Reported measurements

By experiment, one obtains for Mn2SiO4 (olivine, 298 K) a unit cell of a = 4.871 Å, b = 10.636 Å, c = 6.232 Å. Measurements on CePtAl2 (polycrystal, MgCuAl2 type) yield a unit cell of a = 4.218 Å, b = 11.062 Å, c = 7.032 Å. Measurements on Pb11Sb13S32 (disulfodadsonite) yield a unit cell of c = 19.166 Å. Measurements on La2Co7 (R-3m, β, Gd2Co7 type) yield a unit cell of a = 5.11 Å, c = 36.69 Å. Measurements on SrU4O13 (monoclinic, subcell related to U3O8) yield a unit cell of a = 6.734 Å, b = 4.193 Å, c = 4.065 Å. Measurements on InP (F-43m, zincblende, table headed low temperature) yield a unit cell of a = 5.869 Å. Measurements on TaSnS2 (P63/mmc, powder) yield a unit cell of a = 3.307 Å, c = 17.44 Å. By experiment, one obtains for Ho4CoB13 (P4/mnc, 298 K) a unit cell of a = 7.285 Å, c = 6.872 Å.